| Crystal | $E_g$ (eV) |
|---|---|
| iron germanium sulfide (Fe₂GeS₄) | 1.36 |
| bismuth sulfide bromide (BiSBr) | 1.88 |